Measured properties

Researchers measured Cu(NO3)2(H2O)6 and found that its heat of fusion is 8.7 kcal/mol.
Researchers measured Tb and found that its heat of fusion is 2.583 kcal/mol.
Researchers measured Kr (fcc) and found that its heat of fusion is 0.391 kcal/mol.
When Na2CrO4(H2O)10 is measured, the heat of fusion is 13.4 kcal/mol.
Researchers measured RbPO3 and found that its heat of fusion is 0.765 kcal/mol.
Researchers measured Re2O7 and found that its heat of fusion is 15.81 kcal/mol.
Researchers measured Pt and found that its heat of fusion is 5.2 kcal/mol.
When SO3 (asbestos-like, unstable) is measured, the heat of fusion is 2.9 kcal/mol.
Researchers measured As2Te3 and found that its heat of fusion is 11.2 kcal/mol.
When TlBr is measured, the heat of fusion is 3.9 kcal/mol.
Researchers measured Nd and found that its heat of fusion is 1.706 kcal/mol.
Researchers measured Na and found that its heat of fusion is 0.62 kcal/mol.
Researchers measured IrF6 and found that its heat of fusion is 1.19 kcal/mol.
When Na2ZrCl6 is measured, the heat of fusion is 4 kcal/mol.
When B5H9 is measured, the heat of fusion is 1.47 kcal/mol.
Researchers measured Ne (solid, triple point) and found that its heat of fusion is 0.08 kcal/mol.
Researchers measured Sb (rhombohedral) and found that its heat of fusion is 4.74 kcal/mol.
When TiCl4 is measured, the heat of fusion is 2.33 kcal/mol.
When WOF4 is measured, the heat of fusion is 2.26 kcal/mol.
Researchers measured Pb2SiO4 and found that its heat of fusion is 12.8 kcal/mol.
When I2 is measured, the heat of fusion is 4.02 kcal/mol.
Researchers measured Ag and found that its heat of fusion is 2.78 kcal/mol.
When Pb (A1) is measured, the heat of fusion is 1.2 kcal/mol.
Researchers measured SnCl2 and found that its heat of fusion is 3 kcal/mol.